- MgFe2O4 (0 K): saturation magnetisation (experimental) 0.18 T
- Mn2Ga (P63/mmc, film, D0_19, sputtered film on Ru (0001), 300 K): saturation magnetisation (experimental) 0.2 T